{"formula": "ZnS (tracer self-diffusion, for S)", "source": "measured", "activation energy of diffusion [eV]": 1.4}
{"formula": "InAs (for Zn, 873 to 1173 K)", "source": "measured", "activation energy of diffusion [eV]": 1.2}
{"formula": "GaAs (erfc-type profiles, infinite source, for Mn, 1123 to 1373 K)", "source": "measured", "activation energy of diffusion [eV]": 2.5}
{"formula": "Ge (interstitial Cu, extrinsic p-type Ge, approximate, for Cu)", "source": "measured", "activation energy of diffusion [eV]": 0.33}
{"formula": "Si (apparent activation energy, for In)", "source": "measured", "activation energy of diffusion [eV]": 3.6}
{"formula": "Th (Fm-3m, α, fcc, for H, 573 to 1173 K)", "source": "measured", "activation energy of diffusion [eV]": 0.42}
{"formula": "Ge (for In, 827 to 1192 K)", "source": "measured", "activation energy of diffusion [eV]": 3.6}
{"formula": "NaBr (Fm-3m, NaCl structure, for Na, 698 to 973 K)", "source": "measured", "activation energy of diffusion [eV]": 1.5}
{"formula": "W (Im-3m, bcc, self-diffusion, for W)", "source": "measured", "activation energy of diffusion [eV]": 5.6}
{"formula": "U (for H)", "source": "measured", "activation energy of diffusion [eV]": 0.5}
{"formula": "ZrO1.994 (for O, 973 to 1273 K)", "source": "measured", "activation energy of diffusion [eV]": 1.3}
{"formula": "ZnO (P63mc, interstitial Zn, Zn-excess ZnO, for Zn)", "source": "measured", "activation energy of diffusion [eV]": 0.55}
{"formula": "W (Im-3m, bcc, first term of two-exponential fit, for W, 1703 to 3413 K)", "source": "measured", "activation energy of diffusion [eV]": 5.5}
{"formula": "NiO (bulk (lattice) diffusion, for Ni)", "source": "measured", "activation energy of diffusion [eV]": 2.6}
{"formula": "Ag (for Ag)", "source": "measured", "activation energy of diffusion [eV]": 2}
{"formula": "GaAs (intrinsic carrier density, As-rich (1 atm), from outdiffusion profiles, for Si)", "source": "measured", "activation energy of diffusion [eV]": 3.9}